Pb0.85Sn0.15Ti0.95Mn0.05O3 (ceramic, perovskite, 3d5/2, nominal composition, for Sn) by measurement -> core-level binding energy 486.2 eV
CuInSe2 (4d3/2, relative to valence band maximum, for In, 298 K) by measurement -> core-level binding energy 18.2 eV
Zn0.97Mn0.03O (film, Mn 2p3/2, nominal composition, co-doped 0.01% Sn, Ar sputtered, charge referenced to O 1s at 530.1 eV, for Mn) by measurement -> core-level binding energy 640.7 eV
Y0.70Ca0.30MnO3 (3d5/2, C 1s at 284.8 eV, for Y) by measurement -> core-level binding energy 156.8 eV
Pt (O3 (5p3/2), for Pt) by measurement -> core-level binding energy 51 eV
LaFeO3 (powder, perovskite, 3d5/2, C 1s at 284.8 eV, for La, 298 K) by measurement -> core-level binding energy 833.9 eV
Sn (3d5/2, bulk component, for Sn) by measurement -> core-level binding energy 484.86 eV
TiO2 (P42/mnm, film, rutile, Ti 2p3/2, Ti4+, C 1s at 284.6 eV, for Ti) by measurement -> core-level binding energy 458.9 eV